Laboratory data

When EuDy2S4 (I-43d, Th3P4 type) is measured, the unit cell is a = 8.44 Å.
When CeSc3(BO3)4 is measured, the unit cell is a = 7.73 Å, b = 9.856 Å, c = 12.053 Å.
Researchers measured LiYMo3O8 (P3m1, powder) and found that its unit cell is a = 5.781 Å, c = 5.153 Å.
When Lu3Si5 is measured, the unit cell is a = 3.75 Å.
When Ce (Fm-3m, fcc, 93 K) is measured, the unit cell is a = 4.82 Å.
When LiB(OH)4(H2O)6 is measured, the unit cell is a = 6.555 Å, c = 6.177 Å.
When AgGaGe4Se10 (orthorhombic γ-phase) is measured, the unit cell is b = 23.769 Å.
Researchers measured NH4Fe(SO4)2 (P321, sabieite) and found that its unit cell is a = 4.82 Å, c = 8.17 Å.
When Fe2O3 (P4332, maghemite (γ, defect spinel), cubic) is measured, the unit cell is a = 8.347 Å.
When Y3Ni0.5SnS7 (hexagonal) is measured, the unit cell is a = 9.596 Å, c = 6.196 Å.
Researchers measured Bi2Sr2CaCu2O8 (oxygen excess, O8+x) and found that its unit cell is a = 5.4 Å, b = 5.41 Å, c = 30.78 Å.
When Au3Cu (cP4) is measured, the unit cell is a = 3.985 Å.
When (La0.20Sm0.20Dy0.21Er0.20Nd0.19)2O3 (polycrystal, B-type monoclinic, 2189 K) is measured, the unit cell is a = 14.433 Å, b = 3.711 Å, c = 9.026 Å.
When Ti (P63/mmc, α-hcp, along c) is measured, the unit cell is c = 4.683 Å.
Researchers measured H2O (ice, 273 K) and found that its unit cell is a = 4.52 Å, c = 7.36 Å.
When TaC0.90 (γ) is measured, the unit cell is a = 4.455 Å.